Laboratory data

According to lab measurements, TmNi2B2C (incommensurate modulated structure, for Tm, along c, 1.2 K) has an ordered moment of 3.74 μB. According to lab measurements, FeMnAs (P4/nmm, tetragonal, for Fe, 290 K) has an ordered moment of 0.2 μB.